Values from experiment

SiC (P63mc, 6H, p-type, with Cu, 300 K) | measured | Schottky barrier for holes 1.2 eV
Si (mechanically exfoliated graphene contact, p-type Si, approximate, with C, 298 K) | measured | Schottky barrier for holes 0.45 eV
ZnSe (interface Fermi level relative to valence-band maximum, with Al) | measured | Schottky barrier for holes 1.9 eV
C (Fd-3m, film, (100) face, diamond, B-doped about 1e17 cm-3, with Ni, 298 to 773 K) | measured | Schottky barrier for holes 0.61 eV
Si (p-type, etched surface, with Al) | measured | Schottky barrier for holes 0.58 eV
Si (p-type Si, with W) | measured | Schottky barrier for holes 0.45 eV
Si (p-type, with NiSi2) | measured | Schottky barrier for holes 0.45 eV
ZnSe (interface Fermi level relative to valence band maximum, with Au) | measured | Schottky barrier for holes 1.3 eV
GaAs (p-type, with Pt, 300 K) | measured | Schottky barrier for holes 0.48 eV
SiC (P63mc, 6H, p-type, annealed at 700 C, with CoSi2) | measured | Schottky barrier for holes 1.9 eV
Si (p-type, (111) and (100) faces, with Au) | measured | Schottky barrier for holes 0.25 eV
Si (thick diode, with Al) | measured | Schottky barrier for holes 0.58 eV
InP (p-type, in hydrogen atmosphere, with Rh) | measured | Schottky barrier for holes 0.82 eV
SiC (P63mc, 4H, p-type, before anneal, with Ti0.58W0.42) | measured | Schottky barrier for holes 2.1 eV
Si (p-type, with Pd2Si) | measured | Schottky barrier for holes 0.34 eV
GaTe (laterally homogeneous contact, with Cd) | measured | Schottky barrier for holes 0.8 eV